{"formula": "W0.75Mo0.25 (for W, 2373 to 2873 K)", "source": "experimental", "diffusion prefactor D0 [cm²/s]": 26}
{"formula": "Fe (γ, for N, 1373 K)", "source": "experimental", "diffusion prefactor D0 [cm²/s]": 0.11}
{"formula": "Nb (combined data from several sources, for O, 296 to 1823 K)", "source": "experimental", "diffusion prefactor D0 [cm²/s]": 0.00586}
{"formula": "Ge (for Sn)", "source": "experimental", "diffusion prefactor D0 [cm²/s]": 840}
{"formula": "Zn (for Zn, in the basal plane, 513 to 673 K)", "source": "experimental", "diffusion prefactor D0 [cm²/s]": 0.58}
{"formula": "Si (intrinsic, positive vacancy term, for Si)", "source": "experimental", "diffusion prefactor D0 [cm²/s]": 1180}
{"formula": "Fe (ferrite, bcc, interstitial solute, for C)", "source": "experimental", "diffusion prefactor D0 [cm²/s]": 0.004}
{"formula": "Fe2O3 (for O, 1173 to 1523 K)", "source": "experimental", "diffusion prefactor D0 [cm²/s]": 2.04}